Experimental results

According to lab measurements, OsSi2 (orthorhombic) has a density of 9.66 g/cm³.
According to lab measurements, FeTa2O6 (P42/mnm, tapiolite, calculated from cell for ideal composition) has a density of 8.13 g/cm³.
In the laboratory, Pb0.05Sn0.95Te (Fm-3m, NaCl structure) shows a density of 6.6 g/cm³.
In the laboratory, Pb3Sb8S15 (fülöppite, calculated from X-ray cell) shows a density of 5.18 g/cm³.
According to lab measurements, SiO2 (quartz, natural silica filler) has a density of 2.65 g/cm³.
According to lab measurements, La2O3 (given as specific gravity) has a density of 6.51 g/cm³.
In the laboratory, ZnBr2 (298 K) shows a density of 4.21 g/cm³.
According to lab measurements, Zr5Si4 has a density of 5.682 g/cm³.